Values from experiment

[measured] CoSb2O6 (P42/mnm, trirutile, for Sb-O): bond length = 1.978 Å
[measured] B4C (within icosahedra, for B-B): bond length = 1.789 Å
[measured] TlSrLaCuO5 (in-plane Cu-O bond, for Cu-O, in the basal plane): bond length = 1.881 Å
[measured] V6O11 (Magnéli, metallic phase, V3-V5 sites, metallic phase, for V-V, 298 K): bond length = 2.91 Å
[measured] VO2 (P42/mnm, rutile, metal-metal distance, high-temperature phase above about 70 C, for V-V, along c): bond length = 2.87 Å
[measured] NaLiAl2(Al2Si2)O10(OH)2 (C2, ephesite-1M, mean over tetrahedral site T(2), about Si0.99Al0.01, for Si-O): bond length = 1.609 Å
[measured] KNCS (for C-S): bond length = 1.69 Å
[measured] La0.7Sr0.2Na0.1MnO3 (R-3c, ceramic, rhombohedral perovskite, for Mn-O, 298 K): bond length = 1.9498 Å
[measured] NbSe2 (CdX2 type (layered), for Nb-Se): bond length = 2.59 Å
[measured] Ti2Bi (P42/mmc, tetragonal, Ti2Bi type, for Ti-Bi): bond length = 2.94 Å
[measured] Cs2(Co(H2O)6)3(HPO3)4 (C2/m, monoclinic, average over CoO6 octahedra, for Co-O): bond length = 2.08 Å
[measured] AgAlO2 (P63/mmc, 2H, for Ag-O): bond length = 2.1 Å